Laboratory data

compound	unit cell (lab-measured)
TiCr2 (P63/mmc, MgZn2 type)	a = 4.921 Å, c = 7.984 Å
SnNbS3 (orthorhombic)	c = 11.76 Å
Cu2Se (orthorhombic, phase coexisting with AgCuSe in Ag0.4Cu1.6Se crystal, 473 K)	a = 4.147 Å, b = 7.042 Å, c = 20.572 Å
NiZn (tetragonal)	a = 2.751 Å, c = 3.211 Å
PrFeO3 (orthorhombic perovskite)	a = 5.495 Å, b = 5.578 Å, c = 7.81 Å
PbSO3 (orthorhombic)	b = 5.485 Å
Ga2PbGeS6 (orthorhombic)	b = 7.282 Å
Pb3GeO2(OH)2(SO4)2 (powder, itoite)	a = 8.47 Å, b = 5.38 Å, c = 6.94 Å
CsGaGeS4 (monoclinic)	a = 7.699 Å, b = 16.372 Å, c = 6.893 Å
PuAl (cubic)	a = 10.76 Å
SiO2 (α-quartz, natural mineral)	a = 4.91 Å, c = 5.371 Å
CsPbI3 (orthorhombic perovskite)	c = 12.48 Å
HgEuGeSe4 (orthorhombic)	a = 10.653 Å, b = 10.599 Å, c = 6.599 Å
NiMn2O4 (Fd-3m, spinel)	a = 8.403 Å
Gd0.27Au0.49In0.24 (Im-3m, alpha-Fe type)	a = 3.469 Å
KNO3 (niter, aragonite type)	a = 5.41 Å, b = 9.17 Å, c = 6.42 Å
Pu13Zn58 (hexagonal subcell)	a = 14.43 Å, c = 14.14 Å
Cs3Bi(NO2)6	a = 11.19 Å
ScN (rock-salt)	a = 4.51 Å
Cs2Hg6S7 (tetragonal, 215 K)	a = 14.063 Å, c = 4.189 Å
Ni3Ta (polycrystal, tetragonal, phase within multiphase Ni-Al-Ta alloy, dissolves about 2-3 at.% Al)	c = 7.406 Å
CdFeSnS4 (cubic)	a = 10.61 Å
Mn66Ga20As14 (metastable hexagonal phase)	a = 4.065 Å, c = 5.05 Å
EuCsFe4As4 (P4/mmm, 1144)	a = 3.901 Å, c = 13.61 Å